{"formula": "Bi0.5Na0.48K0.02TiO3 (298 K)", "source": "experimental", "static permittivity": 766}
{"formula": "ZnO (Y-cut shear-wave transducer plate, in the basal plane)", "source": "experimental", "static permittivity": 8.33}
{"formula": "SiO2 (amorphous, fused silica, 298 K)", "source": "experimental", "static permittivity": 3.8}
{"formula": "KCl (Fm-3m, NaCl type)", "source": "experimental", "static permittivity": 4.84}
{"formula": "Al2O3 (ceramic, 99% Al2O3 substrate, at 1 MHz)", "source": "experimental", "static permittivity": 9.8}
{"formula": "BeO (ceramic, 99% pure, at 25 GHz, 773 K)", "source": "experimental", "static permittivity": 6.3}
{"formula": "LiTaO3 (clamped, constant strain, in the basal plane)", "source": "experimental", "static permittivity": 42.6}
{"formula": "KBrO3 (R3m, trigonal, at 2 MHz)", "source": "experimental", "static permittivity": 7.9}
{"formula": "Si3N4 (ceramic, at 1 MHz, gas-pressure sintered, 298 K)", "source": "experimental", "static permittivity": 9}
{"formula": "Pb0.875Sr0.125Zr0.54Ti0.46O3 (ceramic)", "source": "experimental", "static permittivity": 1325}
{"formula": "KH2PO4 (constant strain, along c)", "source": "experimental", "static permittivity": 21}
{"formula": "CdSe (hexagonal, constant stress, in the basal plane, 298 K)", "source": "experimental", "static permittivity": 9.7}
{"formula": "Si (at 1 MHz, typical substrate value)", "source": "experimental", "static permittivity": 12}
{"formula": "BaO (listed for 248 and 333 K, at 600 MHz)", "source": "experimental", "static permittivity": 34}
{"formula": "PbZr0.53Ti0.47O3 (film, constant strain, polycrystalline film on Si, along c)", "source": "experimental", "static permittivity": 200}
{"formula": "InAs (298 K)", "source": "experimental", "static permittivity": 14.61}
{"formula": "BeO (ceramic, at 1 GHz, 99% BeO, 2.9 g/cm3, 298 K)", "source": "experimental", "static permittivity": 6.5}
{"formula": "ZnS (cubic, free (constant stress))", "source": "experimental", "static permittivity": 8.2}
{"formula": "Na0.5K0.5NbO3 (ceramic, poled, along poling axis, free (constant stress))", "source": "experimental", "static permittivity": 290}
{"formula": "BeO (ceramic, 99.5% BeO, at 1 MHz, 298 K)", "source": "experimental", "static permittivity": 6.7}
{"formula": "Al2O3 (ceramic, commercial substrate, density 3.6 g/cm3, at MHz frequency)", "source": "experimental", "static permittivity": 9.5}
{"formula": "Lu2O3 (polycrystal, 298 K)", "source": "experimental", "static permittivity": 12.5}
{"formula": "LiNbO3 (clamped, along c, 299 K)", "source": "experimental", "static permittivity": 26.3}
{"formula": "BaTiO3 (ceramic, poled ceramic, along poling axis)", "source": "experimental", "static permittivity": 1700}
{"formula": "TiO2 (tetragonal, at 10 kHz, along c, 298 K)", "source": "experimental", "static permittivity": 165}
{"formula": "S (100 Hz to 1 kHz, along b, 298 K)", "source": "experimental", "static permittivity": 3.95}
{"formula": "PbS", "source": "experimental", "static permittivity": 175}
{"formula": "RbI (Fm-3m, rock salt)", "source": "experimental", "static permittivity": 4.94}
{"formula": "Al2O3 (film, 270 nm gate dielectric film)", "source": "experimental", "static permittivity": 7}
{"formula": "NH4H2PO4 (at 10 MHz, along c, 298 K)", "source": "experimental", "static permittivity": 14.3}
{"formula": "Be3Al2Si6O18 (beryl, along c)", "source": "experimental", "static permittivity": 6.05}
{"formula": "CaLa8Ti9O31 (ceramic, microwave frequency)", "source": "experimental", "static permittivity": 54.9}